Laboratory data

| composition | refractive index, measured |
|---|---|
| FeSi2 (film, at 12398 nm, defect CsCl, metallic phase, epitaxial on Si) | 8.975 |
| LiNbO3 (at 4000 nm, grown from stoichiometric melt, Li/Nb = 1.000, in the basal plane, 293 K) | 2.1155 |
| GaP (at 600 nm, cubic (-43m)) | 3.315 |
| FeSiO3 (Pbca, at 589 nm, orthopyroxene (orthorhombic), smoothed trend with composition, greatest principal value) | 1.788 |
| Ca4Na2Al4(PO4)4O2F6(H2O)5 (P21/m, at 589 nm, morinite, least principal value) | 1.551 |
| GaN (P63mc, at 360 nm, wurtzite, close to the bandgap wavelength) | 2.6 |
| MgSO4(H2O)4 (P21/c, at 589 nm, starkeyite, middle principal value) | 1.491 |
| MnS (Fm-3m, at 9000 nm, α) | 2.554 |
| Ca6Al2(SO4)3(OH)12(H2O)26 (at 589 nm, ettringite, synthetic, along c) | 1.458 |
| Ta2O5 (film, at 550 nm) | 2.15 |
| Ta2O5 (film, visible) | 2.02 |
| Ge (infrared optical material) | 4.1 |
| MgAl2O4 (Fd-3m, spinel, visible) | 1.72 |
| Hg2Cl2 (β, tetragonal, along c) | 2.62 |
| CuCl2(H2O)2 (at 589 nm, orthorhombic, greatest principal value) | 1.732 |
| Si (at 5000 nm, 300 K) | 3.4223 |
| Rh(NH3)5Cl3 (Pnma, at 589 nm, orthorhombic, greatest principal value) | 1.707 |
| KNO3 (Pnma, at 589 nm, α, orthorhombic, G0_2, middle principal value) | 1.505 |
| CaWO4 (at 589 nm, scheelite, natural mineral, in the basal plane) | 1.92 |
| Co(NH3)4(NO2)2NO3 (cis isomer, greatest principal value) | 1.742 |
| Cu3(AsO4)2 (P21, at 589 nm, lammerite, greatest principal value) | 1.95 |
| BaAl2Si3O10(H2O)4 (at 535 nm, edingtonite, least principal value) | 1.541 |
| C (at 600 nm, diamond, type IIa) | 2.41 |
| PbFe6(SO4)4(OH)12 (R-3m, at 589 nm, plumbojarosite, along c) | 1.786 |
| SiO2 (amorphous, at 589 nm, Type III, wet synthetic) | 1.4585 |
| Ca2Ba(CO3)2F2 (Cmcm, at 589 nm, podlesnoite, greatest principal value) | 1.614 |
| CaSO4 (Cmcm, at 486 nm, anhydrite, Fraunhofer F line, middle principal value, 291 K) | 1.5811 |
| CaTiO3 (at 590 nm) | 2.34 |
| NaAlSi3O8 (at 589 nm, low albite, middle principal value) | 1.529 |
| ZrO2 (film, evaporated at 2.6e-3 Pa, substrate 30 C) | 1.9 |
| LaF3 (at 632.8 nm, 300 K) | 1.601 |
| Ca5Si6O17(H2O)5 (at 589 nm, tobermorite, greatest principal value) | 1.575 |